{"formula": "Pb", "source": "experimental", "vacancy formation energy [eV]": 0.48}
{"formula": "Si (neutral vacancy)", "source": "experimental", "vacancy formation energy [eV]": 3.9}
{"formula": "Pt (fcc, monovacancy)", "source": "experimental", "vacancy formation energy [eV]": 1.5}
{"formula": "Si (error 0.2 eV)", "source": "experimental", "vacancy formation energy [eV]": 3.6}
{"formula": "Cd (hexagonal, for Cd)", "source": "experimental", "vacancy formation energy [eV]": 0.47}
{"formula": "Ni (Fm-3m, fcc)", "source": "experimental", "vacancy formation energy [eV]": 1.6}
{"formula": "Pb (Fm-3m, fcc)", "source": "experimental", "vacancy formation energy [eV]": 0.54}
{"formula": "Al (fcc, average of most reliable published experimental values)", "source": "experimental", "vacancy formation energy [eV]": 0.67}